Experimental results

P (6-coordinate, high-pressure phase) | experimental | pressure derivative of the bulk modulus 4.7